## Al (cF4, for Al-Al, 298 K)
Measured results
bond length: 2.864 Å

## BaFe2P2 (I4/mmm, ThCr2Si2 type, for Ba-P)
Measured results
bond length: 3.32 Å

## XeO3 (solid, one of three inequivalent bonds, for Xe-O)
Measured results
bond length: 1.74 Å

## La0.85Al0.15FeO3 (orthorhombic perovskite, Fe-O1 bond, for Fe-O)
Measured results
bond length: 2.0072 Å

## ZnSb2O6 (tetragonal distorted rutile, for Zn-O)
Measured results
bond length: 2.02 Å

## Yb2O3 (Ia-3, Tl2O3 type, for Yb-O)
Measured results
bond length: 2.21 Å

## VOSO4 (P4/n, powder, α, for S-O)
Measured results
bond length: 1.47 Å

## Na2S2O4 (P2/c, for S-O)
Measured results
bond length: 1.515 Å